When Te (at 546 nm, trigonal, ordinary ray, in air, native mineral, in the basal plane) is measured, the reflectance is 60.2 %.
When FeTe2 (Pnnm, at 700 nm, frohbergite, R2, higher of bireflectance pair) is measured, the reflectance is 58.5 %.
When FeTiO3 (R-3, at 546 nm, ilmenite, natural mineral, in the basal plane) is measured, the reflectance is 20.1 %.
When Tl2Sb6As4S16 (Pna21, at 640 nm, pierrotite, R2, higher reflectance of polished section) is measured, the reflectance is 32.1 %.
When Au (film, at 600 nm, coated plane mirror, directional-hemispherical) is measured, the reflectance is 92.2 %.
Researchers measured Au (film, at 5000 nm, evaporated film) and found that its reflectance is 98.3 %.
Researchers measured Cu2O (Pn-3m, at 650 nm, cuprite) and found that its reflectance is 23.5 %.
When Bi2Te3 (R-3m, at 700 nm, tellurobismuthite, R1 of bireflectance pair, polished section) is measured, the reflectance is 63.4 %.